Reported measurements

Task: give the experimental result for Bi2Sr2CaCu2O8 (2212, approximate, variable Sr/Ca ratio, oxygen excess).
Answer: superconducting temperature 90 K

Q: What superconducting temperature has been measured for FeSe0.5Te0.5 (film, zero resistance, film on CaF2)?
A: 15 K.

Task: give the experimental result for Y3Rh4Sn13 (Pr3Rh4Sn13 type, cP40).
Answer: superconducting temperature 3.2 K

Task: give the experimental result for Hg (solid, approximate value).
Answer: superconducting temperature 4.2 K